## Sm3Fe5O12 (Ia-3d, garnet, 300 K)
Measured results
saturation magnetisation: 0.1762 T

## Fe73.7Si16.6Al9.7
Measured results
saturation magnetisation: 1.11 T